PbCl2 (orthorhombic, adiabatic, Hill average from single-crystal elastic constants, 298 K) by measurement -> bulk modulus 28.94 GPa
CaF2 by measurement -> bulk modulus 83.03 GPa
MgSiO3 (bridgmanite, adiabatic) by measurement -> bulk modulus 246.4 GPa
NaF (powder, B2, isothermal, high-pressure phase, extrapolated to zero pressure, derivative assumed 4) by measurement -> bulk modulus 103 GPa
Fe2O3 (R-3c, powder, hematite, isothermal, pressure derivative assumed 4) by measurement -> bulk modulus 199 GPa
KBr (Fm-3m) by measurement -> bulk modulus 15.2 GPa
V (from single-crystal elastic constants, 75 K) by measurement -> bulk modulus 156.7 GPa
C (cubic, 298 K) by measurement -> bulk modulus 442 GPa
Ni2SiO4 (Fd-3m, spinel) by measurement -> bulk modulus 227 GPa
NaCl (Fm-3m, NaCl structure, 300 K) by measurement -> bulk modulus 23.7 GPa
MgO (isothermal, 300 K) by measurement -> bulk modulus 161.6 GPa
U (polycrystal, alpha, as cast, 298 K) by measurement -> bulk modulus 121 GPa
ErH3 (fcc metal sublattice, high-pressure phase, extrapolated to zero pressure, pressure derivative fixed at 4) by measurement -> bulk modulus 81 GPa
Mg0.95Si0.95Al0.1O3 (perovskite, K' fixed at 4, fitted to 17-23 GPa data, 298 K) by measurement -> bulk modulus 257 GPa
FeSiO3 (C2/c, clinoferrosilite, C2/c, isothermal, third-order Birch-Murnaghan fit, high-pressure phase extrapolated to zero pressure) by measurement -> bulk modulus 113 GPa
NaAlSiO4 (Pnma, calcium ferrite type) by measurement -> bulk modulus 220 GPa